Laboratory data

Sm(IO3)3 (3d5/2, relative to vacuum level, for Sm) | lab-measured | core-level binding energy 1091.4 eV
Co (2p, metallic Co in binder of WC-10Co-4Cr coating, for Co) | lab-measured | core-level binding energy 778.3 eV
ZnS (3p3/2, for Zn) | lab-measured | core-level binding energy 89 eV
ZrO2 (Zr 3d5/2, for Zr) | lab-measured | core-level binding energy 181.5 eV
Nd (4d, for Nd) | lab-measured | core-level binding energy 120.5 eV
Tb2O3 (3d3/2, for Tb) | lab-measured | core-level binding energy 1276 eV
Cu2Se (2p3/2, for Cu) | lab-measured | core-level binding energy 931.9 eV
Tc (3d5/2, for Tc) | lab-measured | core-level binding energy 253.9 eV
LaCoO3 (La 3d5/2, for La) | lab-measured | core-level binding energy 833.1 eV
La2O3 (3d5/2, C 1s set at 284.9 eV, for La) | lab-measured | core-level binding energy 834 eV
BN (film, 1s, in sputter-profiled mixed-phase region, for B) | lab-measured | core-level binding energy 190.5 eV
MnP (Pnma, MnP type, 2p3/2, for P) | lab-measured | core-level binding energy 129.4 eV
Mg7Si8O22(OH)2 (anthophyllite, 2p, for Si) | lab-measured | core-level binding energy 103.45 eV
U (4f5/2, for U) | lab-measured | core-level binding energy 388.2 eV
KI (3d5/2, for I) | lab-measured | core-level binding energy 618.7 eV
Ni (2p1/2, for Ni) | lab-measured | core-level binding energy 870.8 eV
Na3FeF6 (P21/c, powder, cryolite type, Tb 4d, Tb dopant at 18%, for Tb) | lab-measured | core-level binding energy 152 eV
Al2Si2O5(OH)4 (kaolinite, 2p, C 1s = 284.4 eV reference, for Al) | lab-measured | core-level binding energy 74.1 eV
Sn (4p, unsplit, for Sn) | lab-measured | core-level binding energy 89 eV
CdS (powder, hexagonal, 2p1/2, for S) | lab-measured | core-level binding energy 162.7 eV
Ni (Ni 2p3/2, referenced to Au 4f 84.0 eV, for Ni) | lab-measured | core-level binding energy 852.5 eV
In2Se3 (3d5/2, for In) | lab-measured | core-level binding energy 444.9 eV
K2PtCl6 (2p, for Cl) | lab-measured | core-level binding energy 199.1 eV
Mn2Bi2Te5 (4f5/2, for Bi) | lab-measured | core-level binding energy 163.02 eV